Laboratory data

Al (for Ga, 680 to 926 K) | experimental | activation energy of diffusion 123 kJ/mol
Hf (α (hexagonal), for Hf, in the basal plane, 1538 to 1883 K) | experimental | activation energy of diffusion 348 kJ/mol
Nb (high-energy term of two-exponential fit, for Nb, 1353 to 2693 K) | experimental | activation energy of diffusion 438 kJ/mol
Fe0.9938Mo0.0062 (polycrystal, paramagnetic, for Fe, 953 to 1173 K) | experimental | activation energy of diffusion 257 kJ/mol
Be (polycrystal, for Nb, 1318 to 1513 K) | experimental | activation energy of diffusion 360 kJ/mol
Ag (fcc, for Au) | experimental | activation energy of diffusion 190 kJ/mol
Fe (Im-3m, α, for O) | experimental | activation energy of diffusion 95 kJ/mol
Fe (austenite (γ, fcc), for Ti) | experimental | activation energy of diffusion 250 kJ/mol
Co0.89Ni0.11 (polycrystal, ferromagnetic region, for Co, 1137 to 1321 K) | experimental | activation energy of diffusion 281 kJ/mol
Ni (for H) | experimental | activation energy of diffusion 40 kJ/mol
Ni (for C, 873 to 1673 K) | experimental | activation energy of diffusion 142 kJ/mol
Ni (for W, 1400 to 1600 K) | experimental | activation energy of diffusion 322 kJ/mol
Ti0.17U0.83 (intrinsic diffusion, 16.5-18 at.% Ti, for Ti) | experimental | activation energy of diffusion 168 kJ/mol
Fe (Im-3m, α, bcc, A2, for Fe, 1067 to 1168 K) | experimental | activation energy of diffusion 282 kJ/mol
Nb0.66Ti0.34 (polycrystal, for Nb, 1773 to 2273 K) | experimental | activation energy of diffusion 301 kJ/mol
Tl (P63/mmc, hcp, for Ag, in the basal plane, 388 to 493 K) | experimental | activation energy of diffusion 49 kJ/mol
Co (for Co) | experimental | activation energy of diffusion 260 kJ/mol
Th (Im-3m, β (bcc), for N) | experimental | activation energy of diffusion 71 kJ/mol
Cu (vacancy mechanism, for Ni) | experimental | activation energy of diffusion 243 kJ/mol
CeO2 (for O, 1123 to 1423 K) | experimental | activation energy of diffusion 104 kJ/mol
Ni (fcc, for Ni) | experimental | activation energy of diffusion 280 kJ/mol
SiO2 (quartz, for O) | experimental | activation energy of diffusion 284 kJ/mol
AgCl (for Mn, 349 to 593 K) | experimental | activation energy of diffusion 56 kJ/mol
Mo0.16Ni0.84 (polycrystal, for Ni, 1273 to 1623 K) | experimental | activation energy of diffusion 219 kJ/mol
Ti (γ, interdiffusion at 5 at.% U, for U, 1223 to 1348 K) | experimental | activation energy of diffusion 126 kJ/mol
Al0.9727Cu0.0069Zn0.0204 (polycrystal, for Zn, 714 to 854 K) | experimental | activation energy of diffusion 117 kJ/mol
ZrC (for C) | experimental | activation energy of diffusion 460 kJ/mol
Tl (Im-3m, polycrystal, bcc, for Ag, 513 to 573 K) | experimental | activation energy of diffusion 50 kJ/mol
Al (for Cu) | experimental | activation energy of diffusion 142 kJ/mol
Ti (α, chemical diffusion, dilute solute, for C, 1009 to 1108 K) | experimental | activation energy of diffusion 182 kJ/mol
Fe0.884Si0.116 (for Fe, 1013 to 1373 K) | experimental | activation energy of diffusion 212 kJ/mol
Pu0.3Zr0.7 (intrinsic diffusion in alloy, for Zr) | experimental | activation energy of diffusion 205 kJ/mol